Measured properties

## Ti2Al0.8Sn0.2C (ceramic, approximate, fully dense)
Measured results
Vickers hardness: 4 GPa

## Al2O3 (ceramic, 500 g load, approximate value)
Measured results
Vickers hardness: 19 GPa